Values from experiment

| composition | linear thermal expansion coefficient [10⁻⁶/K], experimental |
|---|---|
| Al2O3 (ceramic, 673 K) | 7 |
| SiO2 (α-quartz, along c, 844 K) | 84 |
| C (P63/mmc, graphite, along a, 1000 K) | 1 |
| Te (trigonal, along c, 100 K) | -4.8 |
| Al2O3 (in the basal plane) | 8.3 |
| FeS2 (Pa-3, pyrite, 247.95 to 291.65 K) | 8.4 |
| Cu0.92Sn0.08 (371 K) | 20 |
| Sr5(PO4)3F (along c) | 8.4 |